Laboratory data

[experimental] Sb2Te3 (8.9e+19 carriers per cm³, p-type, in the basal plane, 300 K): Seebeck coefficient = 79 μV/K
[experimental] YBa2Cu3O7 (approximate value, along c, 298 K): Seebeck coefficient = 10 μV/K
[experimental] Fe (older Pb reference scale, 273 K): Seebeck coefficient = 16.2 μV/K
[experimental] In (older Pb reference scale, 300 K): Seebeck coefficient = 1.68 μV/K
[experimental] Ni2B (290 K): Seebeck coefficient = -1.6 μV/K
[experimental] Mg2Si0.8Sn0.2 (1.7e+20 carriers per cm³, n-type, doped, nominal composition): Seebeck coefficient = -85 μV/K
[experimental] UAsTe (UGeTe type, in the basal plane, 298 K): Seebeck coefficient = 10 μV/K
[experimental] Cu (older Pb reference scale, 700 K): Seebeck coefficient = 3.83 μV/K